{"formula": "NaBrO3 (at 694.3 nm, cubic)", "source": "measured", "refractive index": 1.611}
{"formula": "Na3PO4(H2O)12 (at 589 nm, trigonal)", "source": "measured", "refractive index": 1.4458}
{"formula": "CaF2 (at 300 nm, cubic, 298 K)", "source": "measured", "refractive index": 1.454}
{"formula": "KNO3 (at 253 nm, greatest principal value)", "source": "measured", "refractive index": 1.698}
{"formula": "Ce(NO3)3(H2O)6 (at 589 nm, least principal value)", "source": "measured", "refractive index": 1.452}
{"formula": "Fe3(PO4)2(H2O)8 (C2/m, at 589 nm, vivianite, middle principal value)", "source": "measured", "refractive index": 1.602}
{"formula": "MnSiO3 (rhodonite, natural mineral)", "source": "measured", "refractive index": 1.724}
{"formula": "InP (at 299792 nm, at 1 THz, Ir-doped)", "source": "measured", "refractive index": 3.509}
{"formula": "K3Li2Nb5O15 (tungsten bronze, n0, in the basal plane)", "source": "measured", "refractive index": 2.28}
{"formula": "Mg3(OH)2(Si2O5)2 (at 589 nm, least principal value)", "source": "measured", "refractive index": 1.54}
{"formula": "PbMoO4 (at 435.84 nm, along c, 292.65 K)", "source": "measured", "refractive index": 2.3901}
{"formula": "PbF2 (film, at 550 nm)", "source": "measured", "refractive index": 1.75}